Experimental results

## (NH4)2Co(SO4)2(H2O)6 (at 486 nm, middle principal value)
Measured results
refractive index: 1.5023

## RbAlSi3O8 (at 589 nm, monoclinic, probably sanidine structure, greatest principal value)
Measured results
refractive index: 1.529

## FeSiO3 (at 589 nm, orthoferrosilite, single listed value)
Measured results
refractive index: 1.79

## LiNbO3 (film, single-crystal sputtered film on c-sapphire)
Measured results
refractive index: 2.32

## ZnS (P63mc, at 10600 nm, wurtzite, in the basal plane)
Measured results
refractive index: 2.213

## CaSO4(H2O)0.5 (at 589 nm, bassanite, in the basal plane)
Measured results
refractive index: 1.55

## Al7O3(BO3)(SiO4)3 (at 589 nm, dumortierite, greatest principal value)
Measured results
refractive index: 1.723

## Si (Fd-3m, at 5000 nm, diamond)
Measured results
refractive index: 3.4233

## GaN (F-43m, at 1550 nm, zincblende)
Measured results
refractive index: 2.25

## CdS (film, at 850 nm)
Measured results
refractive index: 2.38

## SiO2 (at 589 nm, tridymite, synthetic, orthorhombic, least principal value)
Measured results
refractive index: 1.469

## Cu3Cd2(OH)6(SO4)2(H2O)4 (at 589 nm, middle principal value)
Measured results
refractive index: 1.762

## SiO2 (quartz, gemstone, birefringent)
Measured results
refractive index: 1.55

## Ta (Im-3m, at 589 nm, bcc)
Measured results
refractive index: 2.05

## ZnPu(NO3)6(H2O)8 (at 589 nm, greatest principal value)
Measured results
refractive index: 1.57

## Mg3Si4O10(OH)2 (at 589 nm, talc, mineral, anisotropic)
Measured results
refractive index: 1.59